compound, source, band gap [eV]
"Se (trigonal, at low temperature)", measured, 1.9
GaSe (β), measured, 2.1
"SnO2 (P42/mnm, film, rutile, direct, dipole-forbidden, ellipsometry, 298 K)", measured, 3.6
"Ga0.6In0.4P (film, approximate, 30-35 nm film made by In ion implantation into GaP(111) and annealing)", measured, 1.9